Experimental results

Ca (enthalpy of atomisation at 298 K, 298 K) | experimental | cohesive energy 177 kJ/mol
Cd (enthalpy of atomization at 25 C, 298 K) | experimental | cohesive energy 112 kJ/mol
Dy (P63/mmc, hcp, enthalpy of sublimation) | experimental | cohesive energy 290.4 kJ/mol
Ni (sublimation enthalpy to monatomic gas at 298 K, 298 K) | experimental | cohesive energy 429.7 kJ/mol
Pd (standard enthalpy of atomization at 298 K, 298 K) | experimental | cohesive energy 377 kJ/mol
Pd (atomisation enthalpy at 298.15 K, 298.15 K) | experimental | cohesive energy 378 kJ/mol
Ar (solid) | experimental | cohesive energy 7.7 kJ/mol
MgH2 (enthalpy of atomisation at 298 K, 298 K) | experimental | cohesive energy 658.3 kJ/mol
Ti (standard enthalpy of atomisation) | experimental | cohesive energy 473 kJ/mol
Nb (heat of sublimation) | experimental | cohesive energy 724.32 kJ/mol
Re (atomization enthalpy at 0 K, 0 K) | experimental | cohesive energy 775 kJ/mol
As (standard enthalpy of atomisation from the element's standard state, not 0 K energy) | experimental | cohesive energy 302 kJ/mol
Pd (atomisation enthalpy at 298 K, from standard state, 298 K) | experimental | cohesive energy 376.6 kJ/mol
Cu (enthalpy of atomisation) | experimental | cohesive energy 338.3 kJ/mol
Cu (standard enthalpy of atomization at 25 C, most stable form, 298 K) | experimental | cohesive energy 341 kJ/mol
K (sublimation enthalpy) | experimental | cohesive energy 89.6 kJ/mol